Reported measurements

| compound | unit cell, experimental |
|---|---|
| ScClH1.06 (R-3m, ZrCl type) | a = 3.48 Å, c = 26.53 Å |
| Sn2S3 (film, orthorhombic) | a = 8.82 Å, b = 13.98 Å, c = 3.73 Å |
| ZnSe (diamond-like) | a = 5.65 Å |
| Ca(NH4)2(HPO4)2(H2O) (swaknoite) | a = 20.96 Å, b = 7.4 Å, c = 6.48 Å |
| TmMnO3 (P63cm, hexagonal, LuMnO3 type, prepared at 1400 °C, air-quenched) | a = 6.08 Å, c = 11.38 Å |
| Ca2RhH5 (Fm-3m, powder, fluorite-type metal lattice) | a = 7.24 Å |
| InPd (Pm-3m, CsCl type) | a = 3.25 Å |
| Mn2SiO4 (tephroite) | a = 4.88 Å, b = 10.52 Å, c = 6.24 Å |
| Ca4Ce9(CO3)13F9 (B5S4) | a = 7.12 Å, c = 61.23 Å |
| Ba2SrNpO6 (perovskite) | a = 8.8 Å |
| AlPO4(H2O)2 (variscite) | a = 9.85 Å, b = 9.55 Å, c = 8.5 Å |
| Sr8Al5Ga11Si30 (Pm-3n, powder, type I clathrate, 298 K) | a = 10.48 Å |
| La0.1Ba0.9TiO3 (Pm-3m, powder, cubic perovskite) | a = 3.98 Å |
| K2PtI6 (orthorhombic) | a = 10.73 Å, b = 8.1 Å, c = 7.65 Å |
| GaN (hexagonal) | a = 3.18 Å, c = 5.17 Å |
| Hg3TeO6 (cubic) | a = 13.39 Å |
| YbOs2 (P63/mmc, MgZn2 type (C14)) | a = 5.27 Å, c = 8.69 Å |
| S (trigonal (unstable)) | a = 10.9 Å, c = 4.27 Å |
| TlSb5S8 | a = 8.1 Å, b = 19.41 Å, c = 9.06 Å |
| GdCl3(H2O)6 (298 K) | a = 9.64 Å |
| YBa2Cu3O7 (nominal, oxygen content 7-x) | a = 3.82 Å, b = 3.88 Å, c = 11.68 Å |
| K2Mo2P2O11 | a = 9.87 Å, b = 10.12 Å, c = 9.9 Å |
| Li2SnF6 (P-31m, α, Li2ZrF6 type, low-temperature phase) | a = 4.95 Å, c = 4.56 Å |
| Th2.4Np1.6(PO4)4P2O7 (powder) | a = 12.75 Å, b = 10.36 Å, c = 7.01 Å |
| La0.5Nd0.15Ca0.35MnO3 (powder, orthorhombic perovskite, 298 K) | a = 5.45 Å, b = 5.45 Å, c = 7.69 Å |
| Pb10Ag3Sb11S28 (owyheeite) | a = 4.11 Å, b = 27.34 Å, c = 22.93 Å |
| La0.97Ce0.03FeO3 (powder, 298 K) | a = 5.56 Å, b = 7.85 Å, c = 5.55 Å |
| Ba3TiNb4O15 (P4bm, tetragonal tungsten bronze) | a = 12.54 Å, c = 4.01 Å |
| AgI (β, hexagonal) | a = 4.58 Å, c = 7.49 Å |
| CaSO4 (anhydrite, natural mineral, Amma setting, 1003 K) | a = 7.03 Å |
| La(NH2)3 | a = 6.79 Å, b = 11.55 Å, c = 10.41 Å |
| MnGeO3 (orthopyroxene (enstatite type)) | c = 5.48 Å |